According to lab measurements, B4H10 has a monoclinic angle β of 105.9 °.
In the laboratory, K2Hg3Ge2S8 (monoclinic) shows a monoclinic angle β of 94.637 °.
According to lab measurements, PrCs(PO3)4 (type VI) has a monoclinic angle β of 99.66 °.
According to lab measurements, K2Ca(Cu3O)2(AsO4)4 (shchurovskyite) has a monoclinic angle β of 92.95 °.
In the laboratory, NaIn(WO4)2 shows a monoclinic angle β of 91.16 °.
According to lab measurements, Ca2V(PO4)(HPO4)2(H2O) has a monoclinic angle β of 113.52 °.
In the laboratory, ErCl3 (AlCl3 type, 298 K) shows a monoclinic angle β of 110.7 °.
According to lab measurements, SrAl1.98Si0.02O3.98N0.02 (powder, monoclinic) has a monoclinic angle β of 93.32 °.
According to lab measurements, La0.707Ti0.88Cr0.12O3 (powder, monoclinic perovskite, 298 K) has a monoclinic angle β of 90.045 °.
According to lab measurements, K2ThO3 (monoclinic, Li2TiO3 type) has a monoclinic angle β of 99.4 °.
In the laboratory, Li4SiO4 (ceramic, biphasic sample with nominal 10 mol% Li2TiO3) shows a monoclinic angle β of 99.034 °.
According to lab measurements, Pb7Bi4Se13 (monoclinic, 100 K) has a monoclinic angle β of 98 °.
In the laboratory, K2Ca5(SO4)6(H2O) (goergeyite) shows a monoclinic angle β of 113.2 °.
In the laboratory, Sc(HSeO3)3 (monoclinic) shows a monoclinic angle β of 97.59 °.
In the laboratory, SrMgP2O7 shows a monoclinic angle β of 90.6 °.
According to lab measurements, As2Se3 (monoclinic) has a monoclinic angle β of 109.1 °.
According to lab measurements, RuPS (arsenopyrite type, 298 K) has a monoclinic angle β of 111.2 °.
According to lab measurements, Mn1.5Fe0.5PO4(OH) (triploidite) has a monoclinic angle β of 108.23 °.
In the laboratory, (H3O(H2O)3)2Tc6Br11 shows a monoclinic angle β of 101.09 °.
In the laboratory, LiRbPO3F shows a monoclinic angle β of 90.77 °.
According to lab measurements, Nd((UO2)3(PO4)2O(OH))(H2O)6 (françoisite-(Nd)) has a monoclinic angle β of 112.77 °.
According to lab measurements, Ca2Mg5Si8O22(OH)2 (tremolite) has a monoclinic angle β of 105 °.
In the laboratory, ZnWO4 shows a monoclinic angle β of 90.63 °.
In the laboratory, NaGaGe3Se8 (monoclinic, 153 K) shows a monoclinic angle β of 101.75 °.